Forbidden gap
- UAu2Al: 0 eV
- AlSb: 1.6 eV